compound, source, unit cell
"Cu2Cl(OH)3 (R-3, paratacamite)", measured, "a = 13.65 Å, c = 14.04 Å"
CoSe2 (hastite), measured, "a = 3.6 Å, b = 4.84 Å"
"CeHg (Pm-3m, B2)", measured, a = 3.81 Å
K2MgF4, measured, a = 3.96 Å
LaOF (cubic fluorite-like), measured, a = 5.76 Å
MgSO4(H2O)6 (monoclinic), measured, "a = 10 Å, b = 7.2 Å, c = 24.3 Å"
"Nd2O3 (P-3m1, A-type (hexagonal La2O3 type))", measured, "a = 3.84 Å, c = 6.01 Å"
"Bi2Cs (Fd-3m, C15)", measured, a = 9.75 Å
"Rb3Sb (P63/mmc, Na3As type)", measured, "a = 6.29 Å, c = 11.17 Å"
Cs3PrF7 (cubic), measured, a = 9.92 Å
"Cu3YTe3 (P-3, trigonal)", measured, "a = 4.3 Å, c = 7.24 Å"
"SrCl2 (Fm-3m, CaF2 type)", measured, a = 6.99 Å
Ag2SiO3 (orthorhombic), measured, "a = 10 Å, b = 7.13 Å, c = 4.55 Å"
"K2ReCl6 (Fm-3m, K2PtCl6 type)", measured, a = 9.84 Å
"CsCdF3 (Pm-3m, cubic perovskite)", measured, a = 4.46 Å
BaNi2In8O15, measured, "a = 12.28 Å, b = 11.02 Å, c = 9.91 Å"
"ZnCr2O4 (Fd-3m, spinel)", measured, a = 8.33 Å
Dy2S3 (orthorhombic), measured, "a = 7.28 Å, b = 3.88 Å"
"BaCo0.3Fe11.7O18.7F0.3 (P63/mmc, magnetoplumbite, along c, 298 K)", measured, c = 23.13 Å
"Se (R-3, rhombohedral)", measured, c = 4.47 Å
Pb6Bi2S9 (heyrovskyite), measured, a = 13.69 Å
Sr1.5La0.5MnO3.99 (tetragonal layered perovskite), measured, "a = 3.86 Å, c = 12.45 Å"
Mo2Re3 (σ), measured, "a = 9.54 Å, c = 4.95 Å"
VSe (hexagonal), measured, "a = 3.59 Å, c = 5.99 Å"